composition	density (lab-measured) [kg/m³]
Er (hcp, 293 K)	9051
Ti (representative value)	4510
Al2O3	3979
Si3N4 (ceramic, hot-pressed, representative value)	3200
Pr (hcp)	6800
C (solid carbon, 293 K)	2200
Sn (298 K)	7362
Mo (1073 K)	10100
Ho2O3 (Ia-3, cubic)	8310
K4P2O7(H2O)3 (orthorhombic, 298 K)	2330
Zn2Dy8(SiO4)6O2 (P63/m)	6340
ZrSi2 (orthorhombic)	4860
Ge (Fd-3m, diamond)	5400
MgSO4(H2O)7 (P212121, epsomite)	1680
Ag2O	7200
SrTiO3	5118
La (293 K)	6146
Tl (P63/mmc, hcp, 293 K)	11800
Y2WO6 (P21/m)	6630
Y3Si3O10OH (P21/c)	4340
CaMgSi2O6 (diopside)	3400
Mo	10240
Fe2Al9O7(SiO4)4(OH) (C2/m, staurolite)	3770
Co (298 K)	8800
CuCl	4139
Sn	7197
PbCO3 (orthorhombic, 298 K)	6600
S (Fddd, α (orthorhombic S8), 293 K)	2070
S (approximate, 293 K)	2100
Ce (γ)	6711
Mg2SiO4 (Pnma, forsterite (olivine))	3221.7
TiO2 (P42/mnm, rutile, 400 K)	4250